Reported measurements

compound & method & transition pressure [GPa] \\
\hline
Zr (P63/mmc, hcp α, to ω hex(3); approximate, hysteresis, 298 K) & experiment & 2 \\
PuBi (P4/mmm, MnHg type, to cP2-CsCl type, 298 K) & experiment & 42 \\